## Pb(OH)Cl (C2/m, paralaurionite, calculated from X-ray cell)
Measured results
density: 6.28 g/cm³

## BaTiO3 (tetragonal, 298 K)
Measured results
density: 5.9988 g/cm³

## Ho2S3 (δ)
Measured results
density: 6.06 g/cm³

## S (α, orthorhombic, 298 K)
Measured results
density: 2.09 g/cm³

## CsBa2I5 (4% Eu-doped)
Measured results
density: 4.77 g/cm³

## CaSiO3 (pseudowollastonite)
Measured results
density: 2.91 g/cm³

## ZnCr2O4 (Fd-3m)
Measured results
density: 5.367 g/cm³

## KNdO2 (R-3m, powder, α-NaFeO2 type, directly measured, not X-ray density)
Measured results
density: 5.15 g/cm³

## YB6 (cubic, theoretical density)
Measured results
density: 3.72 g/cm³

## PrMn2Si2 (I4/mmm, powder, ThCr2Si2 type, from lattice constants, 293 K)
Measured results
density: 5.94 g/cm³

## PbSbO2Cl (nadorite, measured specific gravity)
Measured results
density: 7.02 g/cm³

## LiTiRhO4 (spinel)
Measured results
density: 4.94 g/cm³

## W
Measured results
density: 19.23 g/cm³

## LaNi5 (as-cast, 298 K)
Measured results
density: 8.3 g/cm³

## Ag2CdSnSe4 (orthorhombic)
Measured results
density: 5.821 g/cm³

## CuCl2(H2O)2 (orthorhombic)
Measured results
density: 2.54 g/cm³

## MoSi2 (theoretical density)
Measured results
density: 6.24 g/cm³

## SiO2 (low (α) tridymite)
Measured results
density: 2.26 g/cm³

## Sr(NO3)2
Measured results
density: 2.93 g/cm³

## PtS
Measured results
density: 10.06 g/cm³

## Li4Ti5O12 (Fd-3m, spinel, theoretical (X-ray) density)
Measured results
density: 3.5 g/cm³

## WF4O
Measured results
density: 5.07 g/cm³

## Lu (P63/mmc, hcp, 293 K)
Measured results
density: 9.84 g/cm³

## Cu9Fe8S16 (I-43m, talnakhite, measured specific gravity)
Measured results
density: 4.29 g/cm³